Reported measurements

Task: give the experimental result for Mg6Mn2(CO3)(OH)16(H2O)4 (at 589 nm, desautelsite).
Answer: refractive index 1.569

Q: What refractive index has been measured for NH4H2PO4 (tetragonal (-42m), in the basal plane)?
A: 1.522.